Reported measurements

When Na2Mg3Al2Si8O22(OH)2 (at 589 nm, glaucophane, middle principal value) is measured, the refractive index is 1.645.

Researchers measured C (Fd-3m, at 589 nm, diamond) and found that its refractive index is 2.412.

When ZrO2 (film, at 550 nm, ion-assisted deposition, 600 eV Ar with oxygen backfill) is measured, the refractive index is 2.05.

When BaB2O4 (at 500 nm, beta, in the basal plane, 298 K) is measured, the refractive index is 1.6749.

Researchers measured Al2O3 (at 633 nm, sapphire, in the basal plane) and found that its refractive index is 1.768.

Researchers measured Cs6Th(SO4)5(H2O)3 (middle principal value) and found that its refractive index is 1.528.

Researchers measured As2Se5 (amorphous, at 5000 nm, glass) and found that its refractive index is 2.653.

Researchers measured MgAl2O4 (Fd-3m, at 589 nm, spinel, natural gem mineral) and found that its refractive index is 1.718.

When CuCl (cubic, point group -43m) is measured, the refractive index is 1.97.

Researchers measured (NH4)2Mg(SO4)2(H2O)6 (at 589 nm, boussingaultite, middle principal value) and found that its refractive index is 1.473.

When LiAlSi4O10 (P2/c, at 589 nm, petalite, middle principal value) is measured, the refractive index is 1.51.

When NiSO4(H2O)6 (at 589 nm, α, along c, 297 K) is measured, the refractive index is 1.486.

Researchers measured Tl2Cu(SeO4)2(H2O)6 (at 589 nm, monoclinic, greatest principal value) and found that its refractive index is 1.672.

When Lu2SiO5 (0.22% Ce-doped) is measured, the refractive index is 1.82.

Researchers measured (NH4)2MoO3F2 (at 589 nm, least principal value) and found that its refractive index is 1.668.

Researchers measured GaP (at 1000 nm) and found that its refractive index is 3.1.